Laboratory data

compound & method & cohesive energy [kJ/mol] \\
\hline
Mo & experiment & 657.7 \\
Pt (atomisation enthalpy at 298 K, 298 K) & experiment & 565 \\
Os (standard atomisation enthalpy) & experiment & 782 \\
W (enthalpy of atomisation at 298 K, 298 K) & experiment & 844.3 \\
FeS2 (298 K) & experiment & 1152.1 \\
Fe (standard enthalpy of atomisation, 298 K) & experiment & 416 \\
Eu (enthalpy of sublimation at 298 K, 298 K) & experiment & 177.4 \\
Au & experiment & 370 \\